Experiments find that Mg2Ge (Fm-3m, CaF2 type) has a unit cell of a = 6.386 Å.
Experiment gives AlN (2H) a unit cell of a = 3.11 Å, c = 4.98 Å.
Experiments find that Ba2CrUO6 (cubic ordered perovskite) has a unit cell of a = 8.297 Å.
Experiment gives MoSi2 (I4/mmm, C11b) a unit cell of a = 3.211 Å, c = 7.825 Å.